NiBi (P63/mmc, anti-NiAs type, 298 K) by measurement -> unit cell a = 4.07 Å, c = 5.33 Å
SnSe (orthorhombic, 300 K) by measurement -> unit cell a = 4.46 Å, b = 4.14 Å, c = 11.47 Å
Tl2PbFe(NO2)6 (J2_1 or related) by measurement -> unit cell a = 10.41 Å
K3UF7 (Fm-3m, cubic) by measurement -> unit cell a = 9.22 Å
RbBrO3 (R3m, G0_7 type) by measurement -> unit cell a = 6.2 Å, c = 8.12 Å
CaTiO3 (E2_1 (perovskite type), listed as cubic) by measurement -> unit cell a = 3.81 Å
MnP (distorted NiAs type, 298 K) by measurement -> unit cell a = 5.917 Å, b = 5.26 Å, c = 3.173 Å
BaSn0.77Ti0.23Si3O9 (P-6c2, pabstite, natural) by measurement -> unit cell a = 6.703 Å, c = 9.824 Å
MoN (hexagonal, N superlattice) by measurement -> unit cell a = 5.725 Å, c = 5.608 Å
IrSi3 (hexagonal) by measurement -> unit cell a = 4.354 Å, c = 6.628 Å
SrFe0.95S0.05O3 (powder, cubic, oxygen-deficient (3-delta, delta unspecified), heated in O2) by measurement -> unit cell a = 3.869 Å
Hg14Pd72Se14 (P4/mmm, powder, AsPd5Tl type) by measurement -> unit cell a = 3.999 Å, c = 6.974 Å